Reported measurements

According to lab measurements, Be (provisional value, conflicting data) has a Poisson's ratio of 0.025.
In the laboratory, W (body-centered cubic) shows a Poisson's ratio of 0.284.
In the laboratory, NaAlSi3O8 (albite) shows a Poisson's ratio of 0.27.
According to lab measurements, U (298 K) has a Poisson's ratio of 0.21.
According to lab measurements, PbTe (from measured sound speeds, 300 K) has a Poisson's ratio of 0.28.
According to lab measurements, TiO2 (P42/mnm, rutile, Hill average from single-crystal constants, 298 K) has a Poisson's ratio of 0.281.
According to lab measurements, Pt (polycrystal, cast rod) has a Poisson's ratio of 0.387.
According to lab measurements, Al63.5Cu24.5Fe12 (icosahedral quasicrystal, 298 K) has a Poisson's ratio of 0.3.
According to lab measurements, SiC (ceramic, alpha, sintered, 1273 K) has a Poisson's ratio of 0.118.
According to lab measurements, SiC (ceramic, hot-pressed, average of commercial grades) has a Poisson's ratio of 0.19.
According to lab measurements, SiC (ceramic, α) has a Poisson's ratio of 0.19.
In the laboratory, TiC shows a Poisson's ratio of 0.189.